composition & method & reflectance [%] \\
\hline
TiO2 (P42/mnm, at 1000 nm, rutile, natural mineral, unpolarised light, mean over grains) & experiment & 20.1 \\
Cr (film, at 1611 nm) & experiment & 63.6 \\